Laboratory data

- Li (sublimation enthalpy): cohesive energy (experimental) 160.7 kJ/mol
- Si (enthalpy of atomisation): cohesive energy (experimental) 456 kJ/mol
- C (standard atomization enthalpy): cohesive energy (experimental) 715 kJ/mol
- CuO: cohesive energy (experimental) 741 kJ/mol
- Nb (enthalpy of atomization from standard state, 298 K): cohesive energy (experimental) 733 kJ/mol
- Tl (enthalpy of atomisation at 298.15 K, 298.15 K): cohesive energy (experimental) 182.2 kJ/mol
- Fe (enthalpy of atomisation): cohesive energy (experimental) 415.5 kJ/mol
- Cs (standard atomisation enthalpy at 298 K, 298 K): cohesive energy (experimental) 78 kJ/mol
- Se (red, standard sublimation enthalpy to atoms): cohesive energy (experimental) 220 kJ/mol
- W (standard enthalpy of atomization at 298 K, 298 K): cohesive energy (experimental) 850 kJ/mol
- As (standard enthalpy of atomization at 298 K, 298 K): cohesive energy (experimental) 302 kJ/mol
- Nd (atomisation enthalpy at 298.15 K, 298 K): cohesive energy (experimental) 327.6 kJ/mol
- Au (atomization energy): cohesive energy (experimental) 368.4 kJ/mol
- Pb (enthalpy of atomization at 298 K, 298 K): cohesive energy (experimental) 196 kJ/mol
- Tc (0 K): cohesive energy (experimental) 680 kJ/mol
- Pa (enthalpy of atomisation): cohesive energy (experimental) 570 kJ/mol
- Fe (enthalpy of atomization at 298 K, 298 K): cohesive energy (experimental) 404.6 kJ/mol
- Si (enthalpy of atomization): cohesive energy (experimental) 440 kJ/mol
- Ba: cohesive energy (experimental) 179.5 kJ/mol
- Re (hcp, heat of atomization at 298 K, 298 K): cohesive energy (experimental) 792 kJ/mol
- Al (standard atomisation enthalpy at 298 K, 298.15 K): cohesive energy (experimental) 313.8 kJ/mol
- Mn2O3 (298 K): cohesive energy (experimental) 2267.9 kJ/mol
- B (standard enthalpy of atomisation at 298 K, 298 K): cohesive energy (experimental) 582 kJ/mol
- In (standard atomisation enthalpy at 298 K, 298 K): cohesive energy (experimental) 243 kJ/mol